Measured properties

formula, source, diffusion prefactor D0 [cm²/s]
"Ti (Im-3m, β (bcc), high-temperature range of non-Arrhenius data, single-process fit, for Mo, 1673 to 1923 K)", experimental, 0.04